Reported measurements

Li2SO4 (polycrystal, for Li, 913 to 1063 K) | experimental | diffusion prefactor D0 0.0019 cm²/s
Ca (for U, 773 to 973 K) | experimental | diffusion prefactor D0 1.1e-05 cm²/s
Cu (for Si) | experimental | diffusion prefactor D0 0.052 cm²/s
Ti (Im-3m, β, bcc, for Cr) | experimental | diffusion prefactor D0 0.005 cm²/s
GaAs (doubly charged vacancy term, scales as (n/ni)^2, value at n = ni, for Ge) | experimental | diffusion prefactor D0 0.002 cm²/s
AgBr (polycrystal, pure, pressed tablets, for Br, 523 to 623 K) | experimental | diffusion prefactor D0 0.5 cm²/s
Al (polycrystal, for Ag, 673 to 903 K) | experimental | diffusion prefactor D0 0.21 cm²/s
Ti (Im-3m, β (bcc), high-temperature range of non-Arrhenius data, single-process fit, for Nb, 1673 to 1923 K) | experimental | diffusion prefactor D0 0.78 cm²/s
Si (intrinsic, for Si, 1493 to 1673 K) | experimental | diffusion prefactor D0 1800 cm²/s
Na0.78WO3 (for Na, 937 to 1105 K) | experimental | diffusion prefactor D0 0.87 cm²/s
Cu (for Zn) | experimental | diffusion prefactor D0 0.34 cm²/s
Mo (polycrystal, for Mo, 2123 to 2623 K) | experimental | diffusion prefactor D0 0.5 cm²/s